RuP2 (Pnnm, loellingite, 298 K) | measured | density 6.3 g/cm³
CaZn2As2 (P-3m1, CaAl2Si2 type, X-ray density) | measured | density 5.1 g/cm³
TiO (298 K) | measured | density 4.9 g/cm³
MnWO4 (P2/c, huebnerite, calculated from lattice constants) | measured | density 7.2 g/cm³
ThAs2O7 (Pa-3, α, cubic) | measured | density 4.4 g/cm³
Mn3Al2(SiO4)3 (Ia-3d, spessartine, natural gem, specific gravity) | measured | density 4.2 g/cm³
MgO (Fm-3m, ceramic, rock-salt, guideline value, technical ceramic) | measured | density 3.6 g/cm³
Si3N4 (ceramic, hot pressed, 1% porosity, 298 K) | measured | density 3.3 g/cm³
Po (α (cubic)) | measured | density 9.2 g/cm³
MoS2 | measured | density 4.9 g/cm³
Ca2.7Na0.3Al5.9Si18.2O48(H2O)16.3 (epistilbite, natural mineral, Kumoni) | measured | density 2.2 g/cm³
Ge (diamond-type) | measured | density 5.3 g/cm³
Cs2LiYCl6 (elpasolite, Ce-doped scintillator) | measured | density 3.3 g/cm³
Pt0.848Ir0.152 | measured | density 22 g/cm³
Cu1.8S (theoretical full density) | measured | density 5.6 g/cm³
AlN (P63mc, wurtzite, theoretical (full) density) | measured | density 3.3 g/cm³
UTa2Al21 (X-ray density) | measured | density 5 g/cm³
NaBO2 | measured | density 2.5 g/cm³
CaMoO4 (I41/a, powellite, 298 K) | measured | density 4.3 g/cm³
CaGeO3 (garnet) | measured | density 4.4 g/cm³
RbFe(SO4)2(H2O)12 (298 K) | measured | density 1.9 g/cm³
Cu0.9842Ga0.0158 (298 K) | measured | density 9 g/cm³
TiC | measured | density 4.9 g/cm³
UN2 (Fm-3m, fluorite, theoretical (X-ray) density) | measured | density 12 g/cm³